Cu (at 10600 nm) by measurement -> reflectance 98.4 %
Ag4SeS (at 400 nm, aguilarite, in air, unpolarised, mean of natural mineral) by measurement -> reflectance 34.8 %
Ti3O5 (at 589 nm, anosovite, maximum of anisotropic reflectance) by measurement -> reflectance 13.6 %
Pt (at 800 nm, polished mirror) by measurement -> reflectance 70.3 %
SiC ((0001) face, at 700 nm, in the basal plane) by measurement -> reflectance 19.8 %
Al (film, at 10000 nm, freshly evaporated) by measurement -> reflectance 98 %
Bi3Te2S (P-3m1, at 420 nm, sulphotsumoite, R2, higher of two polarised values) by measurement -> reflectance 53.8 %
TlCu7Se4 (at 640 nm, crookesite, R2, natural mineral, polished section) by measurement -> reflectance 37.4 %